Reported measurements

compound	cohesive energy (experimental) [kcal/mol]
Nb (enthalpy of atomisation at 298 K, 298 K)	173
Ho (heat of vaporization at 298 K, 298 K)	72